Values from experiment

Experiment gives Li2C2 a standard entropy of 59 J/(mol K). Experiment gives MoS2 (hexagonal, 298 K) a standard entropy of 66 J/(mol K). Experiment gives Ca2Al2SiO7 (298 K) a standard entropy of 198 J/(mol K). Experiments find that FeCl3 (298.15 K) has a standard entropy of 142 J/(mol K). Experiment gives BN (hexagonal, 298 K) a standard entropy of 15 J/(mol K). Experiment gives Ca3Al2Si3O12 (grossular, 298.15 K) a standard entropy of 254 J/(mol K). Experiment gives CdS (298 K) a standard entropy of 71 J/(mol K). Experiment gives Co(OH)2 (298 K) a standard entropy of 93 J/(mol K). Experiment gives CoAl2O4 (298 K) a standard entropy of 102 J/(mol K). Experiment gives NaFeO2 (orthorhombic, 298 K) a standard entropy of 88 J/(mol K). Experiment gives CsClO4 (Pnma, H0_2, 298.15 K) a standard entropy of 175 J/(mol K). Experiment gives Na2Mg3Al2(Si4O11)2(OH)2 (glaucophane, 298 K) a standard entropy of 535 J/(mol K). Experiment gives Re (P63/mmc, hcp, 298 K) a standard entropy of 36 J/(mol K). Experiments find that PbF2 (orthorhombic) has a standard entropy of 110 J/(mol K). Experiments find that Fe3O4 (magnetite, 298 K) has a standard entropy of 146 J/(mol K). Experiments find that MgB4 (298 K) has a standard entropy of 52 J/(mol K). Experiment gives Ir2S3 (orthorhombic) a standard entropy of 97 J/(mol K). Experiments find that Nd2O3 (A, 298 K) has a standard entropy of 159 J/(mol K). Experiments find that CaFe2O4 (298 K) has a standard entropy of 146 J/(mol K). Experiment gives YI3 (hexagonal, 298 K) a standard entropy of 207 J/(mol K). Experiment gives MnO (cubic, 298 K) a standard entropy of 60 J/(mol K). Experiments find that Nd2O3 (298 K) has a standard entropy of 159 J/(mol K). Experiment gives AlO(OH) (α, orthorhombic, 298.15 K) a standard entropy of 35 J/(mol K). Experiment gives Co (298.15 K) a standard entropy of 30 J/(mol K).